Experiment gives TbMnO3 (Pnma, orthorhombic perovskite) a ferroelectric Curie temperature of 28 K.
Experiments find that PbNb2O6 (tungsten bronze) has a ferroelectric Curie temperature of 833 K.
Experiment gives KSr2Nb5O15 (tungsten bronze) a ferroelectric Curie temperature of 433 K.
Experiment gives PbTiO3 (perovskite, cubic to tetragonal transition) a ferroelectric Curie temperature of 766 K.
Experiment gives BaTiO3 a ferroelectric Curie temperature of 380 K.
Experiment gives LiTaO3 (stoichiometric composition) a ferroelectric Curie temperature of 958 K.
Experiments find that Pb(Fe0.5Nb0.5)O3 (diffuse transition) has a ferroelectric Curie temperature of 387 K.
Experiments find that Ba2NaNb5O15 (tetragonal tungsten bronze) has a ferroelectric Curie temperature of 853 K.
Experiment gives SbSI (along c) a ferroelectric Curie temperature of 296 K.
Experiment gives Tb0.5Eu0.5MnO3 (polycrystal, perovskite) a ferroelectric Curie temperature of 28 K.
Experiment gives KTa0.984Nb0.016O3 a ferroelectric Curie temperature of 23 K.
Experiments find that Zn0.9Li0.1O (ceramic, wurtzite, broad anomaly, approximate) has a ferroelectric Curie temperature of 330 K.